Researchers measured FeH2P3O10 (P21/c setting) and found that its unit cell is a = 7.38 Å, b = 8.81 Å, c = 12.4 Å.

When CaMg(CO3)2 (R-3, powder, dolomite) is measured, the unit cell is a = 4.81 Å, c = 16.02 Å.

Researchers measured Cl2 (orthorhombic, 113 K) and found that its unit cell is a = 6.24 Å, b = 4.48 Å, c = 8.26 Å.

When GeAs (I4mm, tetragonal high-pressure phase (distorted NaCl), quenched) is measured, the unit cell is a = 3.71 Å, c = 5.83 Å.

Researchers measured Cs2NaErBr6 (Fm-3m, elpasolite (cubic K2NaAlF6 type)) and found that its unit cell is a = 11.28 Å.

Researchers measured YBa1.8Gd0.2Cu3O7 (nominal composition) and found that its unit cell is a = 3.83 Å, b = 3.89 Å, c = 11.67 Å.

Researchers measured PbBaSrYCu3O8.40 (polycrystal, Pb2212, tetragonal, annealed in O2) and found that its unit cell is a = 3.86 Å, c = 27.84 Å.

When RbAg4I5 (α) is measured, the unit cell is a = 11.24 Å.

Researchers measured Dy3Ni19B10 (298 K) and found that its unit cell is a = 13.17 Å, b = 8.73 Å, c = 5.79 Å.

Researchers measured Cs2RbPdF6 (Fm-3m, cubic, 393 K) and found that its unit cell is a = 9.22 Å.

When MnSn(OH)6 (Pn-3m, cubic) is measured, the unit cell is a = 7.88 Å.

When CuCl (hexagonal, high-temperature phase) is measured, the unit cell is a = 3.91 Å, c = 6.42 Å.

Researchers measured PuAl3 (hexagonal) and found that its unit cell is a = 6.17 Å, c = 14.5 Å.

When Na2CoP2O7 (orthorhombic) is measured, the unit cell is a = 15.38 Å, b = 10.27 Å, c = 7.71 Å.

Researchers measured Na2Ge2Se5 (orthorhombic, first modification) and found that its unit cell is a = 14.1 Å.

When P4S3 (orthorhombic) is measured, the unit cell is c = 13.72 Å.

Researchers measured Zr2Ni (I4/mcm) and found that its unit cell is a = 6.48 Å, c = 5.24 Å.

Researchers measured CeH1.41Te (powder, tetragonal, preliminary cell) and found that its unit cell is a = 4.45 Å, c = 9.1 Å.

When DyBa2Cu3O7 (nominal O7) is measured, the unit cell is c = 11.67 Å.

When NH4Br (solid) is measured, the unit cell is a = 4.1 Å.

Researchers measured SiC (6H) and found that its unit cell is a = 3.08 Å, c = 15.12 Å.

Researchers measured GdBa2Cu3O6.52 (tetragonal, annealed under vacuum at 450 C) and found that its unit cell is a = 3.88 Å, c = 11.81 Å.

Researchers measured C0.3(BN)0.7 (powder, cubic, synthesised at 30 GPa and 2000-2500 K) and found that its unit cell is a = 3.61 Å.

Researchers measured Mg10Si3O14(OH)4 (superhydrous phase B, 300 K) and found that its unit cell is c = 8.74 Å.